| Compound | $E_g$ (eV) |
|---|---|
| CsSnI2Br | 1.4 |
| Tl4Sn5S12 | 1.51 |